Laboratory data

- Nd (polycrystal, β, for Fe): diffusion prefactor D0 (lab-measured) 0.01 cm²/s
- Ni (fcc, divacancy term of two-exponential fit, for Ni): diffusion prefactor D0 (lab-measured) 37 cm²/s
- Nb (polycrystal, chemical diffusion, 0-5 at.% Zr, for Zr, 2070 to 2370 K): diffusion prefactor D0 (lab-measured) 1.2 cm²/s
- Al (for Cu): diffusion prefactor D0 (lab-measured) 0.084 cm²/s
- Fe0.9981Ni0.0019 (polycrystal, γ, for Ni): diffusion prefactor D0 (lab-measured) 1.09 cm²/s
- V (for D): diffusion prefactor D0 (lab-measured) 0.00038 cm²/s
- Al2O3 (polycrystal, tritium, for H, 573 to 1473 K): diffusion prefactor D0 (lab-measured) 1.3e-06 cm²/s
- Ni0.887Cr0.111Mn0.002 (for Cr, 1373 to 1533 K): diffusion prefactor D0 (lab-measured) 1.4 cm²/s
- V (for N, 333 to 2108 K): diffusion prefactor D0 (lab-measured) 0.0417 cm²/s
- Th (Im-3m, β (bcc), for N): diffusion prefactor D0 (lab-measured) 0.0023 cm²/s
- Si0.65Ge0.35 (film, relaxed, for As, 1085 to 1323 K): diffusion prefactor D0 (lab-measured) 23 cm²/s
- Pr (polycrystal, α, for Cu, 926 to 1059 K): diffusion prefactor D0 (lab-measured) 0.084 cm²/s
- ZnSe (for Se, 1133 to 1293 K): diffusion prefactor D0 (lab-measured) 13 cm²/s
- Ge (diamond, self-diffusion, for Ge): diffusion prefactor D0 (lab-measured) 10.8 cm²/s
- Mg2SiO4 (forsterite, for O): diffusion prefactor D0 (lab-measured) 0.0106 cm²/s
- Si (for C): diffusion prefactor D0 (lab-measured) 0.33 cm²/s
- Cu (polycrystal, for Cu): diffusion prefactor D0 (lab-measured) 0.33 cm²/s
- Nb (bcc, high-temperature Arrhenius regime, for D): diffusion prefactor D0 (lab-measured) 0.00052 cm²/s
- Ca0.64Na0.36Al1.64Si2.36O8 (plagioclase, in air, for Sr): diffusion prefactor D0 (lab-measured) 0.011 cm²/s
- Zr (α, for Cu, along c, 888 to 1132 K): diffusion prefactor D0 (lab-measured) 0.25 cm²/s
- Ag0.989Tl0.011 (polycrystal, for Ag, 913 to 1073 K): diffusion prefactor D0 (lab-measured) 0.42 cm²/s
- Zr (polycrystal, α, for Rb, 1033 to 1136 K): diffusion prefactor D0 (lab-measured) 0.0117 cm²/s
- Mo (for C): diffusion prefactor D0 (lab-measured) 0.034 cm²/s
- Mg (P63/mmc, hcp, first of two values listed, for Mg): diffusion prefactor D0 (lab-measured) 1 cm²/s